Values from experiment

## FeCl3(H2O)6
Measured results
melting point: 36 °C

## YI3 (BiI3 type)
Measured results
melting point: 997 °C

## CaAl4O7 (monoclinic)
Measured results
melting point: 1750 °C

## ZnTe (F-43m, zincblende)
Measured results
melting point: 1300 °C

## Pd0.5Co0.5 (minimum of liquidus and solidus)
Measured results
melting point: 1217 °C

## Cu2CoGeSe4 (incongruent)
Measured results
melting point: 781 °C

## Pb (fcc)
Measured results
melting point: 327.5 °C

## BaZrO3
Measured results
melting point: 2620 °C

## CsGd2F7 (congruent)
Measured results
melting point: 1160 °C

## Pd0.772Cu0.228 (solidus)
Measured results
melting point: 1370 °C

## CrS (hexagonal)
Measured results
melting point: 1550 °C

## Au (polycrystal, interconnect wire)
Measured results
melting point: 1064 °C

## Nb3Ge (cubic)
Measured results
melting point: 1980 °C

## Na4P2O7
Measured results
melting point: 988 °C

## ZrBr4 (triple point, vapour pressure above 1 atm)
Measured results
melting point: 450 °C

## SrB6
Measured results
melting point: 2230 °C